Reported measurements

MnTe (F-43m, film, zincblende, s-p gap, at low temperature, MBE-grown, optical measurements) | lab-measured | band gap 3.2 eV